[lab-measured] CdTe (to NaCl structure): transition pressure = 35.5 kbar
[lab-measured] Fe2SiO4 (olivine, to spinel, 1773 K): transition pressure = 60 kbar
[lab-measured] Bi (density change): transition pressure = 25 kbar
[lab-measured] KCl (Fm-3m, rock-salt, to CsCl structure (Pm3m)): transition pressure = 20 kbar
[lab-measured] Fe2SiO4 (Pnma, olivine, to spinel structure, 973 K): transition pressure = 51.5 kbar
[lab-measured] TeO2 (P41212, paratellurite, approximate; to orthorhombic P2_12_12_1, ferroelastic transition): transition pressure = 9 kbar
[lab-measured] Cs (second transition, volume discontinuity, 298 K): transition pressure = 44.7 kbar
[lab-measured] Sn (I41/amd, A5, to deformed A2, above 300 C): transition pressure = 35 kbar
[lab-measured] SmS (semiconducting face centered cubic, to metallic phase, still face centered cubic): transition pressure = 6.5 kbar
[lab-measured] Cs (Fm-3m, Cs III (fcc), upper pressure limit of Cs III): transition pressure = 42.7 kbar
[lab-measured] Se (to metallic state, discontinuous resistance drop): transition pressure = 128 kbar
[lab-measured] SiO2 (coesite, to stishovite, 298 K): transition pressure = 93.1 kbar